Laboratory data

Task: give the experimental result for SnO2 (P42/mnm, rutile, in the basal plane, 298 K).
Answer: linear thermal expansion coefficient 3.3 10⁻⁶/K

Q: What linear thermal expansion coefficient has been measured for SiO2 (amorphous, fused quartz fibre)?
A: 0.54 10⁻⁶/K.

Q: What linear thermal expansion coefficient has been measured for SiO2 (amorphous, fused silica, Corning 7940, 273 to 473 K)?
A: 0.57 10⁻⁶/K.

Task: give the experimental result for U (α, along c, 298 to 373 K).
Answer: linear thermal expansion coefficient 22 10⁻⁶/K

Q: What linear thermal expansion coefficient has been measured for TiO2 (along a, 299 to 1383 K)?
A: 8.3 10⁻⁶/K.

Q: What linear thermal expansion coefficient has been measured for As2S3 (amorphous, glass, below Tg, 300 to 500 K)?
A: 23.9 10⁻⁶/K.

Task: give the experimental result for Al2O3 (R-3c, ceramic, α (corundum), 99.9% alumina, 298 to 1373 K).
Answer: linear thermal expansion coefficient 8 10⁻⁶/K

Q: What linear thermal expansion coefficient has been measured for BaAl2Si2O8 (ceramic, celsian)?
A: 2.3 10⁻⁶/K.

Task: give the experimental result for SrCu3Fe4O12 (A-site-ordered double perovskite, negative expansion during charge transfer, 170 to 270 K).
Answer: linear thermal expansion coefficient -22.6 10⁻⁶/K

Q: What linear thermal expansion coefficient has been measured for SiO2 (amorphous, wet fused silica (Type III), 293 to 573 K)?
A: 0.59 10⁻⁶/K.

Task: give the experimental result for Mo (mean coefficient, 2222 K).
Answer: linear thermal expansion coefficient 7.2 10⁻⁶/K

Task: give the experimental result for SiO2 (amorphous, fused silica, 800 K).
Answer: linear thermal expansion coefficient 0.47 10⁻⁶/K

Q: What linear thermal expansion coefficient has been measured for La2Zr2O7 (pyrochlore, 303 to 1273 K)?
A: 9.1 10⁻⁶/K.

Task: give the experimental result for Mg (P63/mmc, hcp, 293 to 473 K).
Answer: linear thermal expansion coefficient 27.1 10⁻⁶/K

Q: What linear thermal expansion coefficient has been measured for SiO2 (amorphous, film, thermal oxide)?
A: 0.5 10⁻⁶/K.

Task: give the experimental result for U3Si (I4/mcm, D0c type).
Answer: linear thermal expansion coefficient 13 10⁻⁶/K

Task: give the experimental result for Pr (273 to 373 K).
Answer: linear thermal expansion coefficient 5.4 10⁻⁶/K

Task: give the experimental result for SiC (P63mc, 6H, 300 K).
Answer: linear thermal expansion coefficient 3.3 10⁻⁶/K

Q: What linear thermal expansion coefficient has been measured for Pt (298 to 673 K)?
A: 9.6 10⁻⁶/K.

Q: What linear thermal expansion coefficient has been measured for BeO (P63mc, ceramic, wurtzite)?
A: 7.5 10⁻⁶/K.

Q: What linear thermal expansion coefficient has been measured for BN (ceramic, hexagonal, hot-pressed, perpendicular to pressing direction, 973 K)?
A: 0.89 10⁻⁶/K.

Task: give the experimental result for UP2O7 (mean over range, isotropic material, 873 to 1773 K).
Answer: linear thermal expansion coefficient -6.3 10⁻⁶/K

Task: give the experimental result for Al2O3 (sapphire, used for in-plane mismatch).
Answer: linear thermal expansion coefficient 7.5 10⁻⁶/K

Task: give the experimental result for Ca2GeO4 (γ (olivine type), approximate, along c, 298 to 773 K).
Answer: linear thermal expansion coefficient 19 10⁻⁶/K

Q: What linear thermal expansion coefficient has been measured for MgB2 (P6/mmm, AlB2 type, along c, 298 K)?
A: 11.4 10⁻⁶/K.

Q: What linear thermal expansion coefficient has been measured for Ni0.76Al0.24 (800 K)?
A: 15.4 10⁻⁶/K.

Task: give the experimental result for Fe (γ, 1200 K).
Answer: linear thermal expansion coefficient 24 10⁻⁶/K

Q: What linear thermal expansion coefficient has been measured for B4C (ceramic, mean up to the given temperature)?
A: 5.5 10⁻⁶/K.

Task: give the experimental result for ZrN (ceramic, mean up to this temperature).
Answer: linear thermal expansion coefficient 7.03 10⁻⁶/K

Task: give the experimental result for BaTiO3 (tetragonal, along a, 277 to 293 K).
Answer: linear thermal expansion coefficient 15.7 10⁻⁶/K

Task: give the experimental result for Si.
Answer: linear thermal expansion coefficient 2.61 10⁻⁶/K

Q: What linear thermal expansion coefficient has been measured for InAs (recommended mean value)?
A: 5.2 10⁻⁶/K.